Experimental results

[measured] K (approximate, surface state affects value): work function = 2.25 eV
[measured] Au (typical value): work function = 5.4 eV
[measured] TiN (cubic): work function = 4.6 eV
[measured] Tm (P63/mmc, hcp): work function = 3.12 eV
[measured] Ce (polycrystal, preferred literature value): work function = 2.8 eV
[measured] Ta: work function = 4.13 eV
[measured] Au: work function = 5.27 eV
[measured] GdB6: work function = 2.55 eV
[measured] Fe (α, Richardson work function, not temperature-corrected): work function = 4.48 eV
[measured] GaAs ((100) face, 1e+18 carriers per cm³, p-type, Be-doped, c(8x2) Ga-rich reconstruction, 100 K): work function = 5.2 eV
[measured] RuO2 (tetragonal): work function = 5.2 eV
[measured] ThC2 (apparent (Richardson) work function): work function = 3.5 eV
[measured] WO3: work function = 6.8 eV
[measured] W ((001) face, Richardson plot, extrapolated to 0 K): work function = 4.52 eV
[measured] Zn: work function = 4.25 eV
[measured] Al (clean surface in vacuum): work function = 4.33 eV